Energy gap
- KHgSbSe₃: 1.85 eV
- Hg₃Te₂I₂: 1.93 eV